Laboratory data

Tm (at ~0 K, along c) was studied experimentally, and its saturation moment per atom equals 7.14 μB.